Energy gap
- Os₄Al₁₃: 0 eV
- LiAl: 0 eV
- Ca₁₂Al₁₄O₃₃: 7.0 eV
- MoAl₂: 0 eV